MnF3 (for Mn) | measured | ordered moment 4 μB
FePt (P4/mmm, CuAuI type, ordered, moment parallel to c, for Fe, 300 K) | measured | ordered moment 2.8 μB
MnAu2 (for Mn) | measured | ordered moment 3 μB
Dy2O2Se (P-3m1, for Dy, 1.5 K) | measured | ordered moment 9 μB
MnHg (powder, for Mn) | measured | ordered moment 3.7 μB
CaV2O4 (for V, along [010]) | measured | ordered moment 1.1 μB
TbNi2B2C (first-harmonic amplitude of squared-up spin-density wave, for Tb, along a, 1.7 K) | measured | ordered moment 9.9 μB
YNiO3 (Ni2+ site, expanded octahedra, for Ni) | measured | ordered moment 1.4 μB
NdCo4B (P6/mmm, 1b site, for Nd, 2 K) | measured | ordered moment 2 μB
La2CuO4 (approximate value, for Cu) | measured | ordered moment 0.4 μB
RbMnCl3 (from (102) magnetic line, for Mn, 4.2 K) | measured | ordered moment 4.2 μB
FeOF (P42/mnm, for Fe, 4.2 K) | measured | ordered moment 4.8 μB